Measured properties

compound	linear thermal expansion coefficient (experimental) [10⁻⁶/K]
Ti (Im-3m, β, from lattice parameters, 1173 to 1373 K)	11
Be (hexagonal)	12
Si3N4 (β, 298 to 1273 K)	3
Fe (273 to 573 K)	13
Tm (300 K)	11
Al2O3 (in the basal plane, 200 to 273 K)	3.8
WC (P-6m2, WC-type (Bh), along a)	5.2
Al2O3 (ceramic, 99.5% Al2O3 ceramic, 472 to 772 K)	7.9